Experimental results

## NiAl
Experimental results
formation enthalpy: -120 kJ/mol

## CaCO3 (calcite, 298 K)
Experimental results
formation enthalpy: -1207.8 kJ/mol

## EuO (cubic, 298 K)
Experimental results
formation enthalpy: -589.9 kJ/mol

## TiO2 (I41/amd, anatase, 298 K)
Experimental results
formation enthalpy: -945 kJ/mol

## NH4HSO3 (298 K)
Experimental results
formation enthalpy: -768.6 kJ/mol

## Sr3N2
Experimental results
formation enthalpy: -390.8 kJ/mol

## PbI2 (298.15 K)
Experimental results
formation enthalpy: -175.39 kJ/mol

## LiH (298 K)
Experimental results
formation enthalpy: -91.1 kJ/mol